Values from experiment

## FeO (2p1/2, for Fe)
Lab-measured results
core-level binding energy: 722.9 eV

## Dy (4s, multiplet split, for Dy)
Lab-measured results
core-level binding energy: 414.2 eV

## Na (2p, for Na)
Lab-measured results
core-level binding energy: 30.6 eV

## Pr2O3 (5p, for Pr)
Lab-measured results
core-level binding energy: 23 eV

## SbSI ((110) face, 3d5/2, C 1s at 284.5 eV, for Sb, 293 K)
Lab-measured results
core-level binding energy: 529 eV

## Yb (3d5/2, for Yb)
Lab-measured results
core-level binding energy: 1528 eV

## NiCo2O4 (spinel, O 1s, lattice oxygen (metal-oxygen bonds), for O)
Lab-measured results
core-level binding energy: 529.6 eV

## BiVO4 (film, 4f5/2, mixed monoclinic and tetragonal film, for Bi)
Lab-measured results
core-level binding energy: 163.6 eV

## DyMn0.5Fe0.5O3 (Pnma, powder, orthorhombic perovskite, 2p3/2, C 1s at 284.6 eV, for Mn)
Lab-measured results
core-level binding energy: 641.9 eV

## I (3p3/2, from valence band top, for I)
Lab-measured results
core-level binding energy: 875 eV

## FeWO4 (2p3/2, for Fe)
Lab-measured results
core-level binding energy: 711.5 eV

## CsI (4d5/2, for I)
Lab-measured results
core-level binding energy: 50.3 eV

## U (4f7/2, approximate value, for U)
Lab-measured results
core-level binding energy: 376.5 eV

## Pd0.574Ag0.426 (3d3/2, for Ag)
Lab-measured results
core-level binding energy: 373.5 eV

## LaAsO4 (3d3/2 main line, relative to vacuum, for La)
Lab-measured results
core-level binding energy: 859.9 eV

## Mg (2s, for Mg)
Lab-measured results
core-level binding energy: 88.7 eV

## TiO1.89N0.11 (film, N 1s, secondary peak, interstitial N, mixed anatase and rutile film, for N)
Lab-measured results
core-level binding energy: 401.2 eV

## (NaPO3)3 (2p, for P)
Lab-measured results
core-level binding energy: 133.5 eV

## MoS2 (powder, 2p3/2, for S)
Lab-measured results
core-level binding energy: 161.64 eV

## In2O3 (3d5/2, for In)
Lab-measured results
core-level binding energy: 444.4 eV

## K3PdF6 (powder, 1s, lower of two peaks, for F)
Lab-measured results
core-level binding energy: 685.5 eV

## Au (4f7/2, energy-scale calibration line, for Au)
Lab-measured results
core-level binding energy: 83.98 eV

## LiCl (2p1/2, for Cl)
Lab-measured results
core-level binding energy: 200.5 eV

## B (1s (K1), relative to valence band top, for B)
Lab-measured results
core-level binding energy: 188 eV

## Cr (2p3/2, for Cr)
Lab-measured results
core-level binding energy: 574 eV

## Tl2CaBa2Cu2O8 (ceramic, 2p3/2, C1s at 285.0 eV, sample about 80% this phase, for Cu)
Lab-measured results
core-level binding energy: 932.7 eV

## TiO2 (film, 2p, raw data, oxide grown on Ti-Al-N film by long oxidation, for Ti)
Lab-measured results
core-level binding energy: 458.3 eV

## SiN (amorphous, film, Si 2p, relative to valence band maximum, not Fermi level, for Si)
Lab-measured results
core-level binding energy: 100.3 eV

## Hg(IO3)2 (Hg 5d, second signal, ionization energy corrected for charging, for Hg)
Lab-measured results
core-level binding energy: 15.5 eV

## Yb2(SO4)3(H2O)8 (4f, ionization energy from vacuum level, lower-energy peak, for Yb)
Lab-measured results
core-level binding energy: 14.6 eV

## K2GeF6 (F 1s, for F)
Lab-measured results
core-level binding energy: 685.4 eV

## NiO (Fm-3m, film, NaCl structure, O 1s, PLD film on quartz, C 1s at 284.8 eV, for O)
Lab-measured results
core-level binding energy: 529.9 eV